[lab-measured] HoCo2Si2 (powder, tetragonal): magnetic order = antiferromagnetic
[lab-measured] Sc3In (weak itinerant-electron ferromagnet): magnetic order = ferromagnetic
[lab-measured] Dy (film, helical at higher temperature, epitaxial film between LaF3 layers, in 5-10 kOe field): magnetic order = ferromagnetic
[lab-measured] ZnFeF5(H2O)2 (powder, 1D, Fe3+ chains, 1.5 K): magnetic order = antiferromagnetic
[lab-measured] Mn3Ag0.1Cu0.9N: magnetic order = ferromagnetic
[lab-measured] SmFeO3 (canted, weak net moment): magnetic order = antiferromagnetic
[lab-measured] Fe4N (anti-perovskite): magnetic order = ferromagnetic
[lab-measured] Fe0.25TaS2: magnetic order = ferromagnetic
[lab-measured] Pr0.65Ca0.35MnO3 (canted-spin below about 110 K, zero field): magnetic order = antiferromagnetic
[lab-measured] HoAlO3 (orthorhombic, metastable phase): magnetic order = antiferromagnetic
[lab-measured] CrSBr (A-type, ferromagnetic layers coupled antiferromagnetically along c): magnetic order = antiferromagnetic
[lab-measured] Mn (bulk): magnetic order = antiferromagnetic
[lab-measured] Pb2MnReO6 (B-site ordered perovskite): magnetic order = ferrimagnetic
[lab-measured] MnNiGe (Pnma, TiNiSi type, helical): magnetic order = antiferromagnetic
[lab-measured] GdIH0.86: magnetic order = antiferromagnetic
[lab-measured] FeMn (fcc, four noncollinear sublattices): magnetic order = antiferromagnetic
[lab-measured] Fe2O3 (γ (maghemite), spinel type): magnetic order = ferrimagnetic
[lab-measured] Ce0.9La0.1Os2Al10: magnetic order = antiferromagnetic
[lab-measured] SrMn3P4O14 (powder, incommensurate, propagation vector [0, ky, 0], 1.5 K): magnetic order = antiferromagnetic
[lab-measured] Y0.33Co0.67 (amorphous, film): magnetic order = ferromagnetic
[lab-measured] Fe5GeTe2 (monolayer): magnetic order = ferromagnetic
[lab-measured] Pr0.5Sr0.5MnO3 (bulk, below 150 K): magnetic order = antiferromagnetic
[lab-measured] Fe3Si (Fm-3m, DO3): magnetic order = ferromagnetic
[lab-measured] Fe7Se8 (4c): magnetic order = ferrimagnetic
[lab-measured] Mn2PtGa (tetragonal Heusler, with some ferromagnetic inclusions): magnetic order = ferrimagnetic
[lab-measured] Fe2O3 (ζ): magnetic order = antiferromagnetic
[lab-measured] La0.625Ca0.375MnO3 (metallic): magnetic order = ferromagnetic
[lab-measured] Pr1.5Ce0.5Sr2Cu2NbO10 (Cu sublattice, with weak ferromagnetism below 130 K): magnetic order = antiferromagnetic
[lab-measured] Pd2MnIn (L21/B2): magnetic order = antiferromagnetic
[lab-measured] Cr0.886Ru0.114: magnetic order = antiferromagnetic
[lab-measured] Sr2FeMoO6 (B-site ordered double perovskite): magnetic order = ferrimagnetic
[lab-measured] ErNiAl: magnetic order = antiferromagnetic